Measured properties

In the laboratory, Er (initial density of shock samples) shows a density of 9.05 g/cm³. According to lab measurements, Na2Zr(PO4)(CO3)(OH)(H2O)2 (C2/m, voggite, measured specific gravity) has a density of 2.7 g/cm³. In the laboratory, HgCl2 shows a density of 5.43 g/cm³. According to lab measurements, Ag2S (P21/c, acanthite) has a density of 7.22 g/cm³. In the laboratory, FeNi2S4 (Fd-3m, spinel, from unit cell) shows a density of 4.723 g/cm³. According to lab measurements, NiTi (polycrystal, 55 wt% Ni, near-equiatomic) has a density of 6.45 g/cm³. According to lab measurements, SmF3 has a density of 6.64 g/cm³. In the laboratory, Hg2Cl2 (calomel, 293 K) shows a density of 7.19 g/cm³. In the laboratory, Al2Se3 shows a density of 3.91 g/cm³. According to lab measurements, CaO (Fm-3m, lime, 298 K) has a density of 3.349 g/cm³. In the laboratory, Be (polycrystal, vacuum hot pressed, 293 K) shows a density of 1.85 g/cm³. According to lab measurements, BaH2 has a density of 4.156 g/cm³.